For LaPO4, the gap is around 8.7 eV. $E_g$(LaGaO3) = 4.4 eV.